Laboratory data

La2O3 (Ia-3, bixbyite type) | experimental | unit cell a = 11.38 Å
LaMnSi2 (TbFeSi2 type) | experimental | unit cell a = 4.19 Å, b = 17.88 Å, c = 4.07 Å